In the laboratory, SF6 (bcc) shows a melting point of 222 K. In the laboratory, K2B8O13 shows a melting point of 1130 K. In the laboratory, As (α-As) shows a melting point of 1090 K. In the laboratory, InSb (F-43m, zincblende) shows a melting point of 800 K. According to lab measurements, YAg (Pm-3m, B2) has a melting point of 1433 K. In the laboratory, Xe (solid, triple point) shows a melting point of 163 K. According to lab measurements, NaCl has a melting point of 1070 K. According to lab measurements, TlBi2 has a melting point of 484 K.